Measured properties

Researchers measured V2O5 and found that its work function is 6.8 eV.
When Cd (P63/mmc, hexagonal close packed) is measured, the work function is 4.22 eV.
Researchers measured CdS and found that its work function is 4.7 eV.
When Ir (polycrystal, Richardson value with fitted prefactor) is measured, the work function is 5.3 eV.
Researchers measured Zn and found that its work function is 4.22 eV.
When Nb is measured, the work function is 4.38 eV.
When Re (hcp) is measured, the work function is 4.8 eV.
Researchers measured W ((421) face, 78 K) and found that its work function is 4.35 eV.
Researchers measured Re ((10-11) face, clean, thought reconstructed above 800 K; flat facet may raise measured value) and found that its work function is 5.55 eV.
When Nb ((110) face, bcc) is measured, the work function is 4.87 eV.
Researchers measured Cd (clean surface in vacuum) and found that its work function is 4.28 eV.
Researchers measured AlSb ((110) face, 300 K) and found that its work function is 4.86 eV.